Experimental results

Experiments find that Yb4As3 (R3, deformed anti-Th3P4 type, rhombohedral) has a density of 8.988 g/cm³.
Experiment gives TbN a density of 9.57 g/cm³.
Experiments find that Zr0.7Pd0.3 (amorphous) has a density of 7.86 g/cm³.
Experiments find that C (P63/mmc, graphite, natural Sri Lanka graphite, approximate) has a density of 2.25 g/cm³.
Experiment gives Gd (298 K) a density of 7.898 g/cm³.
Experiment gives ZrSiO4 (I41/amd, zircon, high-type (non-metamict) gem zircon) a density of 4.68 g/cm³.
Experiments find that ThN1.23H (fcc, 298 K) has a density of 8.95 g/cm³.
Experiments find that C (amorphous, film, tetrahedral amorphous carbon, filtered vacuum arc) has a density of 3.1 g/cm³.
Experiment gives Ca5(PO4)3F (apatite, specific gravity, natural mineral of variable composition) a density of 3.2 g/cm³.
Experiments find that LuB6 (Pm-3m, cubic, CsCl type) has a density of 5.76 g/cm³.
Experiment gives W2C (hexagonal) a density of 17.15 g/cm³.
Experiments find that SbCl3 (Pnma, from unit cell) has a density of 3.14 g/cm³.
Experiments find that SnO2 (P42/mnm, polycrystal, tetragonal, minority phase in sintered SnTe pellet) has a density of 6.898 g/cm³.
Experiment gives Ge a density of 5.3 g/cm³.
Experiment gives CaSO4(H2O)2 (gypsum, 298 K) a density of 2.317 g/cm³.
Experiment gives BaSO3 a density of 4.44 g/cm³.